Laboratory data

composition	Curie temperature (measured) [°C]
Fe3O4 (Fd-3m, magnetite)	578
BiMnO3 (perovskite, prepared at 40 kbar and 700 C)	-170
FeNiCrO4 (inverse spinel)	328
CrTe (hexagonal pyrrhotite structure)	66
Ni0.57Zn0.43Fe2O4 (ceramic, commercial ferrite, nominal composition, may have minor additions)	280
Ni0.9988Cr0.0012 (polycrystal)	349
Sm2Fe17N2.94 (powder, Th2Zn17 type)	473
Ni49.0Mn30.9Ga20.1	101
CoFe (nominal 50% Co binary alloy)	980
Tb	-48
Fe3O4 (magnetite)	586
Fe3O4 (Fd-3m, magnetite, heated in pure helium)	575
Ni (polycrystal, annealed, 99.92% Ni)	358
Mn2Sn (approximate value)	0
Fe3O4 (Fd-3m, spinel)	570
Fe7S8 (pyrrhotite, monoclinic)	325
Fe0.312Cr0.688	268
Ni	372
Ni	370
La0.67Ca0.26Sr0.07MnO3 (ceramic, orthorhombic perovskite)	20
Fe2O3 (γ (maghemite))	590
Fe	766
Co (fcc)	1160
Gd (99.3% pure)	16